YbTe
Band gap: 1.8 eV

Yb₂S₃
Band gap: 2.38 eV